{"formula": "Pb4FeSb6S14 (jamesonite)", "source": "experimental", "density [g/cm³]": 5.6}
{"formula": "NaCl (cubic, 298 K)", "source": "experimental", "density [g/cm³]": 2.2}
{"formula": "ThCl4 (tetragonal)", "source": "experimental", "density [g/cm³]": 4.6}
{"formula": "SrCl2(H2O)6 (trigonal)", "source": "experimental", "density [g/cm³]": 2}
{"formula": "CaO (900 K)", "source": "experimental", "density [g/cm³]": 3.3}
{"formula": "Cr2S3 (powder, trigonal)", "source": "experimental", "density [g/cm³]": 3.6}
{"formula": "SiO2 (amorphous, quartz glass fibre, 99.9% pure)", "source": "experimental", "density [g/cm³]": 2.2}
{"formula": "CeNiSi2 (Cmcm, CeNiSi2 type, X-ray density)", "source": "experimental", "density [g/cm³]": 6.1}
{"formula": "Al2Si2O5(OH)4 (P1, kaolinite, 298 K)", "source": "experimental", "density [g/cm³]": 2.6}
{"formula": "Fe2O3 (maghemite (γ, defect spinel))", "source": "experimental", "density [g/cm³]": 4.9}
{"formula": "CuFe2O4 (tetragonal)", "source": "experimental", "density [g/cm³]": 5.3}
{"formula": "KAlSi3O8 (C2/m, orthoclase, specific gravity of mineral)", "source": "experimental", "density [g/cm³]": 2.6}
{"formula": "Ge3SnSb2Te7 (trigonal)", "source": "experimental", "density [g/cm³]": 6.4}
{"formula": "AlAs", "source": "experimental", "density [g/cm³]": 3.7}
{"formula": "GeO2 (P42/mnm, tetragonal)", "source": "experimental", "density [g/cm³]": 6.3}
{"formula": "PbTe (rock salt, 300 K)", "source": "experimental", "density [g/cm³]": 8.2}
{"formula": "Pb (typical engineering figure)", "source": "experimental", "density [g/cm³]": 11}
{"formula": "Ca3Fe2Si3O12 (andradite, printed as specific gravity)", "source": "experimental", "density [g/cm³]": 3.9}
{"formula": "Hg3Se2ZrCl6 (calculated from lattice parameters)", "source": "experimental", "density [g/cm³]": 5.4}
{"formula": "Be", "source": "experimental", "density [g/cm³]": 1.9}
{"formula": "ZrSnS3 (orthorhombic, calculated from X-ray cell)", "source": "experimental", "density [g/cm³]": 4.3}
{"formula": "Pu (Fm-3m, δ, fcc)", "source": "experimental", "density [g/cm³]": 16}
{"formula": "Hf", "source": "experimental", "density [g/cm³]": 13}
{"formula": "TlBr (cubic)", "source": "experimental", "density [g/cm³]": 7.5}